composition & method & formation enthalpy [kcal/mol] \\
\hline
Tl2S (298 K) & experiment & -20.8 \\
CoS0.89 (cubic, 298 K) & experiment & -22.6 \\
ZrO(NO3)2(H2O)3.5 (298 K) & experiment & -562.8 \\
FeO (298 K) & experiment & -64.62 \\
H3PO4 & experiment & -303.37 \\
PbBr2 (298 K) & experiment & -66.24 \\
NiBr2 (R-3m, CdCl2 type, 298 K) & experiment & -50.7 \\
CuO & experiment & -36.4 \\
UBr2Cl (relative to gaseous Br2 or I2, inferred from tabulated entropies, 298 K) & experiment & -191.9 \\
CaSO4 (α, soluble) & experiment & -340.4 \\
PuF3 (298 K) & experiment & -374.6 \\
Cd3Sb2 & experiment & -4 \\
WOCl4 & experiment & -161.7 \\
LiI(H2O)1 (298 K) & experiment & -141.09 \\
Mg(OH)2 (298 K) & experiment & -218.7 \\
KVO4 (298 K) & experiment & -273.9 \\